- Ni (film, electrodeposited, 19.8 nm grains): Young's modulus (lab-measured) 143 GPa
- Zr: Young's modulus (lab-measured) 99 GPa
- Co (P63/mmc, α (hcp), 298 K): Young's modulus (lab-measured) 221 GPa
- Ti (polycrystal, commercially pure, annealed): Young's modulus (lab-measured) 103 GPa
- C (amorphous, film, amorphous diamondlike carbon): Young's modulus (lab-measured) 759 GPa
- Ba0.97Pb0.03TiO3 (ceramic, composition converted from mass percent): Young's modulus (lab-measured) 114 GPa
- Sm2O3 (ceramic): Young's modulus (lab-measured) 145 GPa
- TiN (film, indentation modulus of film on substrate): Young's modulus (lab-measured) 273 GPa
- Fe (polycrystal, 99.8% Fe, heat treated): Young's modulus (lab-measured) 200 GPa
- SiO2 (amorphous, silica glass): Young's modulus (lab-measured) 72 GPa
- Ni (polycrystal, soft, 293 K): Young's modulus (lab-measured) 199 GPa
- Fe (polycrystal, textured recrystallized wire, cut normal to zone-melting direction, approximate): Young's modulus (lab-measured) 180 GPa
- Nb (polycrystal, bcc, 99.9 wt%, recrystallized): Young's modulus (lab-measured) 99 GPa
- NaCl (Fm-3m): Young's modulus (lab-measured) 37 GPa
- Fe84P16 (amorphous, at magnetic saturation): Young's modulus (lab-measured) 118 GPa
- C (monolayer, graphene): Young's modulus (lab-measured) 1000 GPa
- Si3N4 (whisker, along its axis): Young's modulus (lab-measured) 310 GPa
- TiO2 (isotropic average from single-crystal elastic constants, 298 K): Young's modulus (lab-measured) 283 GPa
- Si3N4 (ceramic): Young's modulus (lab-measured) 241 GPa
- Ti (P63/mmc, α hcp): Young's modulus (lab-measured) 114 GPa
- Ti (commercially pure): Young's modulus (lab-measured) 116 GPa
- Al (99.6% pure, annealed, 293 K): Young's modulus (lab-measured) 73 GPa
- Al2O3 (ceramic, approximate, bulk density 3.89 g/cm3): Young's modulus (lab-measured) 372 GPa
- Ti (P63/mmc, polycrystal, alpha, commercially pure grade 2, annealed): Young's modulus (lab-measured) 103 GPa